## BaZrO3 (cubic)
Experimental results
unit cell: a = 4.192 Å

## PbCu2(SeO3)3 (triclinic)
Experimental results
unit cell: a = 7.813 Å, b = 9.116 Å, c = 12.57 Å

## Rb9.8K0.2Na0.4Ba0.6Al11.4Si12.6O48 (zeolite A (LTA), pseudocubic subcell)
Experimental results
unit cell: a = 12.282 Å

## Pu (Fm-3m, fcc, high-temperature phase, above 320 C)
Experimental results
unit cell: a = 4.637 Å

## Th (Fm-3m, fcc)
Experimental results
unit cell: a = 5.07 Å

## Ca8MgEu(PO4)7 (R-3c, β-Ca3(PO4)2 type (whitlockite))
Experimental results
unit cell: a = 10.362 Å, c = 37.099 Å

## SrB8O11(OH)4 (strontioborite)
Experimental results
unit cell: a = 9.909 Å, b = 8.13 Å, c = 7.623 Å

## MgO (powder, from chloride calcined at 900 C)
Experimental results
unit cell: a = 4.211 Å